Laboratory data

- Tm3Fe5O12 (Ia-3d, garnet, 0 K): saturation moment per atom (experimental) 0.06 μB
- AlDyNi4 (P6/mmm, polycrystal, CaCu5 type, spontaneous, extrapolated to zero field, 4 K): saturation moment per atom (experimental) 1.1 μB
- Au4Mn (I4/m, polycrystal, MoNi4 type, in 3 T field, 4.2 K): saturation moment per atom (experimental) 0.83 μB
- Ni (Fm-3m, fcc, 0 K): saturation moment per atom (experimental) 0.61 μB
- Y2Fe14BH4.5 (77 K): saturation moment per atom (experimental) 1.5 μB
- MnFe2O4: saturation moment per atom (experimental) 0.71 μB
- YCo5 (P6/mmm, CaCu5 type, 4.2 K): saturation moment per atom (experimental) 1.4 μB
- UNi2 (P63/mmc): saturation moment per atom (experimental) 0.04 μB
- YCo3 (crystalline, average Co moment): saturation moment per atom (experimental) 0.38 μB
- CuCr2Se4 (at 10 kOe, 4 K): saturation moment per atom (experimental) 0.69 μB
- Co2TiSn (at 4.2 or 5 K): saturation moment per atom (experimental) 0.48 μB
- Y3Fe5O12 (Ia-3d, garnet): saturation moment per atom (experimental) 0.25 μB